Reported measurements

compound, source, formation enthalpy [kJ/mol]
"Fe(OH)2 (precipitated, 298.15 K)", measured, -569